E_g(lutetium triiodide) = 4.2 eV. How wide is the forbidden gap in lanthanum lutetium oxide? It's around 5.6 eV.